Experimental results

[experimental] Al (Fm-3m, fcc, 99.5% purity, 293 K): density = 2.7 g/cm³
[experimental] Ti (β, high-temperature phase, measurement temperature unclear): density = 4.3 g/cm³
[experimental] BaSb3O5(OH) (P21/c): density = 5.5 g/cm³
[experimental] Ca2SiO4 (α'): density = 3.3 g/cm³
[experimental] Zn(ClO4)2(H2O)6 (orthorhombic): density = 2.3 g/cm³
[experimental] PbCuAl2(SO4)2(OH)6 (osarizawaite, calculated from unit cell): density = 4.1 g/cm³
[experimental] Mn4Mg(AsO4)2(OH)4(H2O)4 (akrochordite): density = 3.3 g/cm³
[experimental] SiO2 (amorphous, silica glass, 823 K): density = 2.2 g/cm³
[experimental] Mg0.5Fe0.5Ti2O5 (Cmcm, pseudobrookite): density = 3.9 g/cm³
[experimental] Hf5Si3 (P63/mcm, D8_8, possibly stabilised by C, N, O or B impurities): density = 11 g/cm³
[experimental] MgCO3 (R-3c, magnesite): density = 3 g/cm³
[experimental] In (initial density of shock-test samples): density = 7.3 g/cm³
[experimental] Pb12Sb3As2BiS21 (marcobaldiite, calculated from X-ray cell): density = 6.6 g/cm³
[experimental] Al2O3 (theoretical (full) density): density = 4 g/cm³
[experimental] YB66 (Fm-3c): density = 2.6 g/cm³
[experimental] KMnO4 (293 to 298 K): density = 2.7 g/cm³